Measured properties

composition & method & refractive index \\
\hline
Fe3(PO4)2(H2O)8 (at 589 nm, greatest principal value) & experiment & 1.6294 \\
K2CuCl4(H2O)2 (P42/mnm, at 589 nm, mitscherlichite, in the basal plane) & experiment & 1.638 \\